composition	Curie temperature (measured) [K]
Gd0.14Er0.86Al2 (approximate)	40
CrO2 (P42/mnm, rutile, approximate)	390
NdS1.42	10
Ho5Co6Sn18 (I41/acd, Tb5Rh6Sn18 type, further magnetic transitions at lower temperature)	127
SrFe12O19 (P63/mmc, magnetoplumbite)	746
Fe81Y10Zr9 (amorphous)	470
Er0.58Au0.42 (amorphous)	9.5
LaCo12B6 (R-3m)	160.4
Lu2Co17 (P63/mmc, hexagonal Th2Ni17 type)	1198
MnP (orthorhombic, zero field; ferromagnetic to screw phase below about 47 K)	291
Rh0.8Co1.2MnSn (Fm-3m, L2_1 Heusler)	720
Sr2FeMoO6 (I4/m, polycrystal, tetragonal double perovskite)	419
UB2C (R-3m, β, ThB2C type)	74.5
DyCo3H4.3 (γ hydride)	18
Au4V	56
EuErCuS3 (Pnma, Eu2CuS3 type)	5
Y2.5La0.5Fe5O12	555
YFe11TiN0.8 (I4/mmm, ThMn12 type)	742
La0.7Sr0.3Mn0.9Cr0.1O3 (R-3c, polycrystal)	327
Fe0.103Pd0.897 (hydrogen free)	246
Co0.786Ti0.214	38
Gd	296
Sm2S3 (Pnma, α, weak ferromagnetic, lower of two successive transitions)	1.9
Pt0.98Co0.02	22.8
Lu2V2O7 (Fd-3m, pyrochlore)	72.5
MnAs (P63/mmc, NiAs type, first-order, with structural transition to MnP type)	318
Mn4N (ε)	742
Fe3Ge	638
Dy (ferromagnetic to helimagnetic transition)	85
Ni (fcc)	628.3
GdCo2 (Fd-3m, C15 Laves (MgCu2 type))	404
Gd (approximate, near 295 K)	295